Laboratory data

| composition | activation energy of diffusion [eV], experimental |
|---|---|
| InSb (lower Zn concentration, for Zn) | 2.61 |
| Si (fast low-temperature diffusion, as-received crystal preheated at 900 C, for O) | 1.96 |